Values from experiment

composition	unit cell (measured)
PrFeTiO5	a = 7.57 Å, b = 8.72 Å, c = 5.855 Å
Tl2Ba2Ca2Cu3O10 (I4/mmm, tetragonal Tl-2223, 298 K)	a = 3.85 Å, c = 35.88 Å